Reported measurements

K0.8Na0.2NbO3 (poled along [001]C, polarised parallel to poling (c44D), along [100], 298 K) | lab-measured | transverse speed of sound 4470 m/s